Ce5Rh4
Bandgap: 0 eV

cerium sesquicarbide (Ce2C3)
Bandgap: 0 eV